Laboratory data

- SiO2 (amorphous, quartz glass, glass fibre, purity at least 99.9%): thermal conductivity (measured) 1.38 W/(m K)
- InSb (1e+16 carriers per cm³, p-type, 77 K): thermal conductivity (measured) 110 W/(m K)